BaPdF4 (I4/mcm, KBrF4 type) by measurement -> density 5.17 g/cm³